Measurements on (UO2)8O2(OH)12(H2O)12 (at 589 nm, schoepite, least principal value) yield a refractive index of 1.683.
By experiment, one obtains for Na4Al3Si3O12Cl (at 670 nm, sodalite, natural, white) a refractive index of 1.4802.
Measurements on Na2ZrSi6O12(OH)6 (Pbcn, at 589 nm, hydroterskite, natural crystal, Zr site partly Ti, Fe, Nb; Na-deficient, middle principal value) yield a refractive index of 1.567.
By experiment, one obtains for CaMnSi2O6 (at 589 nm, johannsenite, middle principal value) a refractive index of 1.708.
Measurements on SrS2O6(H2O)4 (P62, at 589 nm, hexagonal, along c) yield a refractive index of 1.5252.
By experiment, one obtains for Mg5(CO3)4(OH)2(H2O)5 (at 589 nm, dypingite, greatest principal value) a refractive index of 1.516.
Measurements on CaAl2Si3O10(H2O)3 (at 589 nm, scolecite, mineral, anisotropic) yield a refractive index of 1.52.
By experiment, one obtains for Si3N4 (at 589 nm, α, depends strongly on additives or impurities, greatest principal value) a refractive index of 2.11.
By experiment, one obtains for NaCa4Si8O20F(H2O)8 (at 589 nm, natroapophyllite, least principal value) a refractive index of 1.536.
By experiment, one obtains for H2O (at 580 nm, ice) a refractive index of 1.31.
By experiment, one obtains for Ge11.5As24Se64.5 (amorphous, film, at 1550 nm, telecom C-band, waveguide material) a refractive index of 2.66.
Measurements on GaP (at 10000 nm, 298 K) yield a refractive index of 2.964.
By experiment, one obtains for SiC (at 589 nm, moissanite, hexagonal, in the basal plane) a refractive index of 2.648.
Measurements on Ca2FeMn3Si6O18 (at 589 nm, middle principal value) yield a refractive index of 1.705.
Measurements on Pb3AlF9(H2O) (at 589 nm, aravaipaite, greatest principal value) yield a refractive index of 1.694.
By experiment, one obtains for ZrSiO4 (at 589 nm, zircon, white or blue gem, in the basal plane) a refractive index of 1.925.
By experiment, one obtains for Pd(NH3)2I2 (least principal value) a refractive index of 1.777.
Measurements on SrF2 (at 589 nm, 298 K) yield a refractive index of 1.442.
Measurements on Pb2SiO4 (at 589 nm, approximate) yield a refractive index of 2.07.
By experiment, one obtains for MnSO4(H2O)5 (triclinic, white light, greatest principal value) a refractive index of 1.514.
Measurements on MgCa2Si2O7 (P-421m, at 589 nm, åkermanite, along c) yield a refractive index of 1.64.
By experiment, one obtains for GaSb (F-43m, at 1708 nm, zincblende) a refractive index of 3.82.
By experiment, one obtains for Al2O3 (at 400 nm, in the basal plane, 298 K) a refractive index of 1.7866.
By experiment, one obtains for TiO2 (P42/mnm, film, at 500 nm, rutile, polycrystalline film) a refractive index of 2.85.